Laboratory data

[experimental] GaP (deep donor on P site, first electron state, approximate, for O): defect level below the conduction band = 0.9 eV
[experimental] GaP (isoelectronic trap, nearest-neighbour complex, for Zn-O pair): defect level below the conduction band = 0.3 eV
[experimental] GaP (one-electron center, for O, 0 K): defect level below the conduction band = 0.9 eV
[experimental] Ge (double acceptor, substitutional, second acceptor level, for Ni): defect level below the conduction band = 0.3 eV
[experimental] Si (double donor, neutral charge state (0/+), isolated substitutional, for Te): defect level below the conduction band = 0.2 eV
[experimental] Si (donor, emission activation energy, for oxygen donor): defect level below the conduction band = 0.15 eV
[experimental] GaAs (donor, approximate value, for Ge): defect level below the conduction band = 0.006 eV
[experimental] C (diamond, deep donor, for N): defect level below the conduction band = 1.7 eV
[experimental] GaAs (for Cr, 296 K): defect level below the conduction band = 0.66 eV
[experimental] Ge (second acceptor level -/2-, substitutional, for Ag): defect level below the conduction band = 0.29 eV
[experimental] Si (-/0 transition, for B interstitial): defect level below the conduction band = 0.45 eV
[experimental] Ge (donor ionisation energy, for Sb): defect level below the conduction band = 0.0098 eV
[experimental] Si (acceptor, C-H-Si bond-centred hydrogen, for carbon-hydrogen complex): defect level below the conduction band = 0.16 eV
[experimental] Si (double acceptor (--/-), CH1AB configuration, DLTS activation energy, for CH complex): defect level below the conduction band = 0.07 eV
[experimental] GaAs (donor, bulk n-type, tentative assignment, approximate, for As antisite-As vacancy complex): defect level below the conduction band = 0.15 eV
[experimental] Ge (substitutional Cu, third acceptor level, 2-/3-, for Cu): defect level below the conduction band = 0.26 eV
[experimental] Si (for Cd): defect level below the conduction band = 0.22 eV
[experimental] GaAs (F-43m, zincblende, for As vacancy-Cd acceptor complex): defect level below the conduction band = 0.15 eV
[experimental] SiC (P63mc, 4H, donor, carbon site, shallower of two N levels, for N): defect level below the conduction band = 0.053 eV
[experimental] Si (for Os): defect level below the conduction band = 0.53 eV
[experimental] Si (cobalt-related trap, for Co): defect level below the conduction band = 0.23 eV
[experimental] Si (donor, oxygen thermal donor, for SiO4 complex): defect level below the conduction band = 0.16 eV
[experimental] CdTe (deep donor, +1/+2 transition, Cd site, for Sn, 4.2 K): defect level below the conduction band = 0.85 eV
[experimental] Ge (donor, for Au): defect level below the conduction band = 0.7 eV